Laboratory data

- Li2CuO2: Néel temperature (experimental) 9 K
- LaVO3 (approximate): Néel temperature (experimental) 140 K
- GdFeO3 (orthoferrite, canted antiferromagnet, printed as Tc): Néel temperature (experimental) 663 K
- MnHg (powder): Néel temperature (experimental) 460 K
- FeS (troilite): Néel temperature (experimental) 578 K
- Fe2O3 (R-3c, α (hematite, corundum), canted antiferromagnetic order): Néel temperature (experimental) 950 K
- ZnNMn3 (cubic, first-order transition to paramagnetic): Néel temperature (experimental) 183 K
- PrBa2Cu3O7 (orthorhombic, Pr sublattice ordering): Néel temperature (experimental) 18 K
- Mn1.8Fe0.2O3: Néel temperature (experimental) 28 K
- Cu3Pr(SeO3)2O2Cl (Pmmn, powder, francisite): Néel temperature (experimental) 34 K
- GdAg (phase within multiphase Gd-Ag-Fe alloys): Néel temperature (experimental) 140 K
- LuMn2Ge2: Néel temperature (experimental) 453 K
- LaFe0.5V0.5O3: Néel temperature (experimental) 299 K
- MnAu: Néel temperature (experimental) 520 K
- UPt3 (weak small-moment order): Néel temperature (experimental) 5 K
- VBr2: Néel temperature (experimental) 29 K
- MnMoO4 (α): Néel temperature (experimental) 11 K
- PuGa3 (P63/mmc, hexagonal, Ni3Sn type): Néel temperature (experimental) 25 K
- Pb3Fe2WO9 (perovskite, approximate; antiferromagnetic to paramagnetic; further magnetic transition near 20 K): Néel temperature (experimental) 350 K
- V2O3 (corundum, coincides with metal-insulator transition): Néel temperature (experimental) 160 K
- HoMnO3 (orthorhombic perovskite, upper magnetic transition, E-type order forms at lower temperature): Néel temperature (experimental) 49 K
- DyAl3: Néel temperature (experimental) 23 K
- Sr2CoReO6: Néel temperature (experimental) 65 K
- UOTe: Néel temperature (experimental) 157 K
- BaFe2As2 (I4/mmm, ThCr2Si2 type, approximate, spin-density wave, concurrent with orthorhombic transition): Néel temperature (experimental) 140 K
- LuFeO3 (Pnma, orthorhombic): Néel temperature (experimental) 620 K
- Fe3B7O13I: Néel temperature (experimental) 30 K
- GdPd3: Néel temperature (experimental) 7.5 K
- PbFe0.667W0.333O3 (perovskite): Néel temperature (experimental) 350 K
- EuFe2As2 (spin density wave ordering): Néel temperature (experimental) 200 K
- PuC: Néel temperature (experimental) 60 K
- AgF2: Néel temperature (experimental) 163 K